Values from experiment

compound	density (experimental) [g/cm³]
Pb6As5Sb3S18 (bernarlottiite, triclinic, calculated from X-ray cell)	5.601
(NH4)3NbO8	2.17
BeTe (F-43m, zincblende, calculated (X-ray) density)	5.09
FeAl2(PO4)2(OH)2(H2O)6 (P-1, vauxite, from X-ray cell)	2.41
Cs (Im-3m, bcc, 291 K)	1.892
KCl (sylvite)	2
SrI2	4.42
Rh2Ge (experimental, not X-ray)	11.4
Cs2Mn3S4 (Ibam, orthorhombic)	3.86
Zr2InC	7.1
WNbMoTa (bcc, as-cast, near-equiatomic)	13.75
SiC (cubic)	3.218
O2 (β)	1.495
Au (film, evaporated)	19.3
KAlSi3O8 (microcline, specific gravity of mineral)	2.56
CdSe (P63mc, hexagonal)	5.672